Reported measurements

According to lab measurements, Al2O3 has a refractive index of 1.79.

In the laboratory, CsI (at 420 nm, Na-activated) shows a refractive index of 1.84.

In the laboratory, Pb4MnFe(VO4)4(H2O)2 (P21/m, at 671 nm, brackebuschite, greatest principal value) shows a refractive index of 2.48.

In the laboratory, NaCl (8-12 um infrared band) shows a refractive index of 1.49.

According to lab measurements, AgI (long-wavelength limit, n infinity) has a refractive index of 2.13.

In the laboratory, Al(OH)3 (at 589 nm, gibbsite) shows a refractive index of 1.58.

According to lab measurements, NH4Br (at 589 nm, low temperature form, stable below 109 C) has a refractive index of 1.71.

In the laboratory, Sr0.75Ba0.25Nb2O6 (in the basal plane) shows a refractive index of 2.312.

According to lab measurements, ZnSe (F-43m, at 1400 nm, zincblende, 300 K) has a refractive index of 2.43.

In the laboratory, CaAl2Si6O16(H2O)5 (epistilbite, red light, greatest principal value) shows a refractive index of 1.512.

According to lab measurements, In2O3 (at 500 nm) has a refractive index of 2.122.

In the laboratory, Be2(AsO4)(OH)(H2O)4 (at 589 nm, bearsite, least principal value) shows a refractive index of 1.49.

According to lab measurements, Al3(OH)3(PO4)2(H2O)5 (Pnma, at 589 nm, wavellite, natural, Hellertown, minor F, middle principal value) has a refractive index of 1.535.

According to lab measurements, NaCl (at 200 nm) has a refractive index of 1.7907.

According to lab measurements, Ca5(PO4)3F (at 589 nm, apatite, in the basal plane) has a refractive index of 1.646.

According to lab measurements, Pt (red light) has a refractive index of 2.06.

In the laboratory, Li2S2O6(H2O)2 (at 589 nm, orthorhombic, greatest principal value) shows a refractive index of 1.5763.

According to lab measurements, Fe2(SO4)3 (at 589 nm, least principal value, 298 K) has a refractive index of 1.802.

According to lab measurements, ZrSiO4 (at 589 nm, zircon, normal, non-metamict, greatest principal value) has a refractive index of 1.984.

In the laboratory, FeCO3 (R-3c, at 589 nm, siderite, in the basal plane) shows a refractive index of 1.873.

In the laboratory, SnO2 (at 589 nm, cassiterite, in the basal plane) shows a refractive index of 1.996.

According to lab measurements, MnSiO3 (at 589 nm, rhodonite, natural mineral, Honshu, may contain Ca, middle principal value) has a refractive index of 1.731.

In the laboratory, VF3 (at 589 nm, greatest principal value) shows a refractive index of 1.544.

According to lab measurements, InAs (in transparent region) has a refractive index of 3.4.